{"formula": "La1.82Sr0.18CuO4 (approximate; optimum doping, p-type; oxygen content 4-y)", "source": "experimental", "superconducting temperature [K]": 40}
{"formula": "FeSe0.5Te0.5 (film, 200 nm film on LaAlO3)", "source": "experimental", "superconducting temperature [K]": 21}
{"formula": "Bi (amorphous, film, evaporated onto helium-cooled substrate)", "source": "experimental", "superconducting temperature [K]": 6.1}
{"formula": "Mo0.06Ti0.94 (Im-3m, bcc, metastable)", "source": "experimental", "superconducting temperature [K]": 2.04}
{"formula": "URhGe", "source": "experimental", "superconducting temperature [K]": 0.25}
{"formula": "Tl2Ba2Ca2Cu3O10 (maximum Tc, with excess oxygen x)", "source": "experimental", "superconducting temperature [K]": 125}
{"formula": "B4ErRh4 (oC108 (B4LuRh4 type))", "source": "experimental", "superconducting temperature [K]": 4.3}
{"formula": "Nb3Bi (Pm-3n, A15, high-pressure synthesised)", "source": "experimental", "superconducting temperature [K]": 3}
{"formula": "BaFe1.85Co0.15As2 (optimally doped, approximate)", "source": "experimental", "superconducting temperature [K]": 25}
{"formula": "NdO0.82F0.18FeAs", "source": "experimental", "superconducting temperature [K]": 50}
{"formula": "Mo0.274Re0.253Ru0.335Pd0.051Pt0.087 (hcp)", "source": "experimental", "superconducting temperature [K]": 4.91}
{"formula": "La1.85Sr0.15CuO4 (T phase, oxygen content 4-delta)", "source": "experimental", "superconducting temperature [K]": 38}